Measured properties

As measured, BaAl2O4 (hexagonal) is found to have a unit cell of c = 8.802 Å. Ca2FeAl2(SiO4)(Si2O7)O(OH) (epidote) was studied experimentally, and its unit cell equals a = 8.914 Å, b = 5.64 Å, c = 10.162 Å. Zr0.93Ce0.07O2 (P42/nmc, tetragonal, fluorite-type non-primitive cell, 298 K) was studied experimentally, and its unit cell equals a = 5.114 Å, c = 5.212 Å. PdO (B10 or B11 type) was studied experimentally, and its unit cell equals a = 3.03 Å, c = 5.31 Å. Na2Mg3Al2(OH)2Si8O22 (glaucophane) was studied experimentally, and its unit cell equals a = 9.58 Å, b = 17.8 Å, c = 5.3 Å. Lu5Ge3 (P63/mcm, hexagonal) was studied experimentally, and its unit cell equals a = 8.24 Å, c = 6.17 Å. Be (hcp) was studied experimentally, and its unit cell equals a = 2.286 Å, c = 3.584 Å. CaTiO3 (perovskite, orthorhombic, Pcmm setting) was studied experimentally, and its unit cell equals a = 5.37 Å, b = 7.64 Å, c = 5.44 Å.